Values from experiment

As measured, Rh (M4, for Rh) is found to have a core-level binding energy of 312 eV.
K2TiF6 (powder, 2p3/2, relative to vacuum, charging-corrected with C 1s = 290.0 eV, for K) was studied experimentally, and its core-level binding energy equals 298.4 eV.
As measured, La0.8K0.2Cu0.05Mn0.95O3 (powder, La 3d5/2, for La) is found to have a core-level binding energy of 834.4 eV.
As measured, CdSe (3d5/2, for Cd) is found to have a core-level binding energy of 405.3 eV.
As measured, TiO2 (I41/amd, film, anatase, 2p1/2, for Ti) is found to have a core-level binding energy of 464.28 eV.
As measured, W (4d5/2, for W) is found to have a core-level binding energy of 243.5 eV.
W (3d5/2, for W) was studied experimentally, and its core-level binding energy equals 1810 eV.
As measured, Li2SiO3 (Li 1s, crystalline, C 1s at 284.8 eV, for Li) is found to have a core-level binding energy of 55.2 eV.
As measured, ZnO (film, 2p, at 40 nm depth in vacuum-annealed Al/ZnO film, for Zn) is found to have a core-level binding energy of 1021.8 eV.
Nd (5p1/2, for Nd) was studied experimentally, and its core-level binding energy equals 21.1 eV.
As measured, W (5p1/2, for W) is found to have a core-level binding energy of 44 eV.
C3N4 (powder, graphitic (g-C3N4), N 1s, sp2 nitrogen C-N=C, for N) was studied experimentally, and its core-level binding energy equals 398.6 eV.